- Cu (oxygen-free copper, RRR about 100, 77 K): thermal conductivity (measured) 544 W/(m K)
- Ni (323 K): thermal conductivity (measured) 82 W/(m K)
- Fe2O3 (1273 K): thermal conductivity (measured) 2.38 W/(m K)
- Cs2PbI2Cl2 (I4/mmm, Ruddlesden-Popper, lattice part, approximate, along c, 295 K): thermal conductivity (measured) 0.37 W/(m K)
- SiO2 (quartz, in the basal plane, 600 K): thermal conductivity (measured) 3.5 W/(m K)
- NH4Cl (solid, sample pressed at 8000 atm, 83 K): thermal conductivity (measured) 10.9 W/(m K)
- NaCl (473 K): thermal conductivity (measured) 3.14 W/(m K)
- NaCl (polycrystal, pressed at 8000 atm, 83 K): thermal conductivity (measured) 25.1 W/(m K)
- AlN (ceramic, 5% Y2O3 sintering aid, sintered 5 GPa 1400 C): thermal conductivity (measured) 45.6 W/(m K)
- Nd3S4 (approximate, 700 K): thermal conductivity (measured) 3.64 W/(m K)
- BeO (ceramic, density 2.8 g/cm3, approximate, 673 K): thermal conductivity (measured) 90 W/(m K)
- Be (173 K): thermal conductivity (measured) 458.4 W/(m K)